Laboratory data

Researchers measured Pr2Co14Mn3 and found that its Curie temperature is 791 K.
Researchers measured TbTiO3 (Pnma, GdFeO3 type) and found that its Curie temperature is 49 K.
Researchers measured Tb0.9Y0.1Co3B2 (extrapolated from figure) and found that its Curie temperature is 26 K.
When Fe0.5Co0.5Si is measured, the Curie temperature is 50 K.
Researchers measured ZrZn2 and found that its Curie temperature is 27 K.
Researchers measured TmFe11Ti (I4/mmm, ThMn12 type) and found that its Curie temperature is 496 K.
Researchers measured EuO and found that its Curie temperature is 67 K.
Researchers measured CeMg2 (Fd-3m, MgCu2 type) and found that its Curie temperature is 3.6 K.
When Pr3Tl (approximate) is measured, the Curie temperature is 12 K.
When Gd0.8Th0.2Al2 is measured, the Curie temperature is 90 K.
When Pd0.9959Fe0.0041 is measured, the Curie temperature is 13 K.
When UP0.50S0.50 is measured, the Curie temperature is 150 K.
When NiV1.75Fe0.25O4 is measured, the Curie temperature is 445 K.
When Ho3Fe5O12 (Ia-3d, garnet) is measured, the Curie temperature is 562 K.
When Cu0.5Zn0.3Fe2.2O4 (heated in air, quenched) is measured, the Curie temperature is 480 K.
When Fe2.4Co0.6P is measured, the Curie temperature is 670 K.